Laboratory data

Experiments find that SiC ((0001) face, 6H, peak of local barrier histogram, with Pd) has a Schottky barrier for electrons of 1.27 eV.
Experiments find that Si (n-type ~2 ohm cm, sputtered Co, direct junction, with Co, 298 K) has a Schottky barrier for electrons of 0.64 eV.
Experiment gives Ge (n-type, sputtered, annealed at 350 C, 1 nm Ti-Ge-N interlayer, with TiN) a Schottky barrier for electrons of 0.18 eV.
Experiments find that GaAs (n-type; average where reported values spread, with Fe, 300 K) has a Schottky barrier for electrons of 0.84 eV.
Experiment gives ZnSe (n-type, highest reported value, with Mg, 300 K) a Schottky barrier for electrons of 0.49 eV.
Experiment gives GaAs (contact annealed at 500-550 C, reacted to Ti-As and Ti-Ga intermetallics, with Ti) a Schottky barrier for electrons of 0.8 eV.
Experiment gives Si ((100) face, n-type, with MoSi2) a Schottky barrier for electrons of 0.66 eV.
Experiments find that GaAs (with Cu) has a Schottky barrier for electrons of 0.8 eV.
Experiment gives Ga2O3 (C2/m, film, 1.6e+18 carriers per cm³, β, n-type, sputtered contact on PLD epilayer, ideality factor 1.03, with Cu) a Schottky barrier for electrons of 1.32 eV.
Experiment gives GaAs ((100) face, n-type, with Ag) a Schottky barrier for electrons of 0.9 eV.
Experiment gives AgGaSe2 (effective, ideality factor 5, with Al) a Schottky barrier for electrons of 0.6 eV.
Experiment gives GaP (n-type, chemically etched surface, with Au, 300 K) a Schottky barrier for electrons of 1.28 eV.